Laboratory data

Li (Im-3m, bcc, average of several determinations, 293 K) was studied experimentally, and its unit cell equals a = 3.51 Å.